Values from experiment

According to lab measurements, Ba2NaNb5O15 (at 633 nm, r33) has a Pockels coefficient of 48 pm/V. In the laboratory, Ba0.25Sr0.75Nb2O6 (at 632.8 nm, effective (ne/no)^3 r33 - r13, at 15 MHz) shows a Pockels coefficient of 1060 pm/V. According to lab measurements, Pb0.92La0.08(Zr0.4Ti0.6)0.98O3 (ceramic, r_c) has a Pockels coefficient of 102 pm/V. In the laboratory, CdS (at 10600 nm, hexagonal (6mm), r51) shows a Pockels coefficient of 1.7 pm/V. In the laboratory, CdTe (at 3390 nm, cubic (-43m), r41) shows a Pockels coefficient of 6.8 pm/V. According to lab measurements, Ba2NaNb5O15 (at 633 nm, orthorhombic, r23, low frequency (0 MHz)) has a Pockels coefficient of 13 pm/V. In the laboratory, GaAs (F-43m, zincblende, r41, clamped, at 0.9-1.08 um) shows a Pockels coefficient of 1.2 pm/V. In the laboratory, Bi12GeO20 (at 633 nm, r41, unclamped) shows a Pockels coefficient of 3.22 pm/V. According to lab measurements, CdTe (at 27950 nm, r41) has a Pockels coefficient of 5.04 pm/V. In the laboratory, GaAs (F-43m, zincblende, r41, clamped, at 0.9 to 1.08 um) shows a Pockels coefficient of 1.2 pm/V. According to lab measurements, LiNbO3 (at 632.8 nm, r13, clamped, congruent Li/Nb=0.972) has a Pockels coefficient of 9.1 pm/V. In the laboratory, GaAs (r41) shows a Pockels coefficient of 1.2 pm/V. In the laboratory, Ba0.8Na0.4Nb2O6 (at 633 nm, orthorhombic (mm2), r13, unclamped) shows a Pockels coefficient of 18 pm/V. According to lab measurements, KH2AsO4 (at 656 nm, r63, unclamped) has a Pockels coefficient of -10.9 pm/V. According to lab measurements, LiTaO3 (at 632.8 nm, r13, unclamped, congruent Li/Ta=0.946) has a Pockels coefficient of 8.1 pm/V. According to lab measurements, KTiOAsO4 (r33) has a Pockels coefficient of 40 pm/V. According to lab measurements, KNbO3 (at 632.8 nm, mm2, r33, clamped) has a Pockels coefficient of 35 pm/V. In the laboratory, KH2AsO4 (at 546 nm, tetragonal (-42m), r41, unclamped) shows a Pockels coefficient of 12.5 pm/V. According to lab measurements, CdTe (at 3400 nm, r41, clamped) has a Pockels coefficient of 6.8 pm/V. In the laboratory, CdS (at 3390 nm, r33, unclamped) shows a Pockels coefficient of 2.9 pm/V. In the laboratory, GaAs (r41, clamped) shows a Pockels coefficient of 1.2 pm/V. In the laboratory, ZnTe shows a Pockels coefficient of 4.3 pm/V. In the laboratory, Pb0.92La0.08(Zr0.65Ti0.35)0.98O3 (film, effective rc = r33-(n13/n33)^3 r13, (111)-oriented film on SrTiO3) shows a Pockels coefficient of 99 pm/V. According to lab measurements, BaTiO3 (at 550 nm, r51) has a Pockels coefficient of 820 pm/V. In the laboratory, KH2PO4 (at 3390 nm, r63, unclamped) shows a Pockels coefficient of 9.7 pm/V. According to lab measurements, LiNbO3 (r42 = r51, approximate) has a Pockels coefficient of 28 pm/V. According to lab measurements, ZnS (P63mc, at 633 nm, wurtzite, r13, clamped) has a Pockels coefficient of 0.9 pm/V. In the laboratory, KH2PO4 (at 546 nm, paraelectric, r63, unclamped, 298 K) shows a Pockels coefficient of 10.3 pm/V. In the laboratory, LiNbO3 (at 633 nm, r22 unclamped, absolute value, congruent, doped 2 mol% ZrO2, 298 K) shows a Pockels coefficient of 5.2 pm/V. According to lab measurements, LiNbO3 (at 633 nm, r22, clamped, single domain) has a Pockels coefficient of 4 pm/V. According to lab measurements, CdS (P63mc, at 630 nm, wurtzite, r13, clamped, magnitude; sign opposite to r33) has a Pockels coefficient of 1.1 pm/V. In the laboratory, RbTiOPO4 (at 633 nm, r13) shows a Pockels coefficient of 12.5 pm/V.